- NiCl2 (along c): Curie-Weiss temperature (lab-measured) 67 K